Measured properties

[measured] ZnO (P63mc, film, wurtzite, effective e31,f, film clamped to substrate): piezoelectric coefficient e31 = -1 C/m²